Experimental results

| compound | diffusion prefactor D0 [cm²/s], lab-measured |
|---|---|
| Cu2O (oxygen pressure 0.1 Torr, for O, 1323 to 1393 K) | 0.0065 |
| CoO (for Co, 1073 to 1573 K) | 0.0022 |
| Zr (α, for N, 1623 to 1973 K) | 0.3 |
| Mg (hcp, for Mg) | 1 |
| Fe (for S, 1473 to 1623 K) | 1.35 |
| Cr (chemical diffusion, 1 atm N2, 0% Ti, for N, 1273 to 1673 K) | 0.0096 |
| NaCl (converted from measured mobility by Einstein relation, for Cu) | 0.5 |
| U (α, for H, 723 to 923 K) | 0.0014 |